Measured properties

Mg2SiO4 (β, Voigt-Reuss-Hill average, 298 K) was studied experimentally, and its shear modulus equals 114 GPa.
As measured, Al2O3 (isotropic average from single-crystal moduli, 1300 K) is found to have a shear modulus of 139.7 GPa.
Re (polycrystal, 293 K) was studied experimentally, and its shear modulus equals 176 GPa.
As measured, Zn is found to have a shear modulus of 40 GPa.
C (Fd-3m, diamond, on (111) plane, derived from elastic constants, along in (111) plane) was studied experimentally, and its shear modulus equals 508.93 GPa.
Y1.82Th0.09O2.91 (ceramic, single-phase Y2O3 + 9 mol% ThO2, under 1% porosity, 298 K) was studied experimentally, and its shear modulus equals 67.02 GPa.
AlPO4 (berlinite, isotropic average, 298 K) was studied experimentally, and its shear modulus equals 33 GPa.
As measured, BC2N (polycrystal, cubic (c-BC2N), nanocrystalline) is found to have a shear modulus of 238 GPa.
Fe was studied experimentally, and its shear modulus equals 78.21 GPa.
As measured, Fe (300 K) is found to have a shear modulus of 81.2 GPa.
FeCO3 (siderite, isotropic polycrystalline average) was studied experimentally, and its shear modulus equals 51 GPa.
As measured, Ni is found to have a shear modulus of 83.9 GPa.
As measured, Dy (P63/mmc, hcp) is found to have a shear modulus of 25.4 GPa.
ZnSe (polycrystal, 298 K) was studied experimentally, and its shear modulus equals 29 GPa.
Ag was studied experimentally, and its shear modulus equals 28.4 GPa.
H2O (ice, 269 K) was studied experimentally, and its shear modulus equals 3.6 GPa.
As measured, CaO (273 K) is found to have a shear modulus of 74 GPa.
Au (Fm-3m, fcc) was studied experimentally, and its shear modulus equals 27.9 GPa.
As measured, EuF2 (Fm-3m, fluorite, Hill average, 300 K) is found to have a shear modulus of 30.81 GPa.
As measured, TiC (Fm-3m, B1, 300 K) is found to have a shear modulus of 198 GPa.
CdF2 was studied experimentally, and its shear modulus equals 33 GPa.
SrO (Fm-3m, rock salt, Hill average from single-crystal constants, 298 K) was studied experimentally, and its shear modulus equals 59.1 GPa.
As measured, Co (polycrystal, 298 K) is found to have a shear modulus of 74.82 GPa.
As measured, Al2O3 (ceramic, 99.5% Al2O3, 298 K) is found to have a shear modulus of 152 GPa.